formula & method & elastic constant C23 [GPa] \\
\hline
Mg0.94Fe0.06SiO3 (orthorhombic pyroxene, 298 K) & experiment & 47 \\
Mg1.84Fe0.16SiO4 (olivine, 298 K) & experiment & 72 \\
KY(WO4)2 (dielectric axes frame, X=Nm, Y=Ng, Z=Np) & experiment & 61 \\
Mg1.8Fe0.2SiO4 (olivine, 1100 K) & experiment & 69 \\
GdAlO3 (orthorhombic perovskite, orthorhombic axes, Pbnm setting) & experiment & 126 \\
BaSO4 (barite, 298 K) & experiment & 36 \\
HIO3 (α, constant electric field) & experiment & 8 \\
Bi2Sr2CaCu2O8 (error above 10%, 298 K) & experiment & 56 \\
Mg1.854Fe0.144SiO4 (olivine) & experiment & 76 \\
BaSO4 (barite, 298 K) & experiment & 33 \\